## CaMgSiO4 (monticellite, 298 K)
Measured results
formation enthalpy: -528.7 kcal/mol